[experimental] AgNCO (cyanate): formation enthalpy = -21 kcal/mol
[experimental] NaClO3: formation enthalpy = -84 kcal/mol
[experimental] LiClO3: formation enthalpy = -87 kcal/mol
[experimental] K2CO3: formation enthalpy = -274 kcal/mol
[experimental] YCl3 (298 K): formation enthalpy = -235 kcal/mol
[experimental] ThS (298 K): formation enthalpy = -94 kcal/mol
[experimental] NO2ClO4 (solid, 298 K): formation enthalpy = 8.7 kcal/mol
[experimental] Mn(OH)2 (precipitated, nominally amorphous, 298 K): formation enthalpy = -166 kcal/mol
[experimental] Gd2O3 (298 K): formation enthalpy = -434 kcal/mol
[experimental] Ba(CNO)2 (isocyanate, 298 K): formation enthalpy = -213 kcal/mol
[experimental] B2S3 (298 K): formation enthalpy = -58 kcal/mol
[experimental] KCl (298 K): formation enthalpy = -104 kcal/mol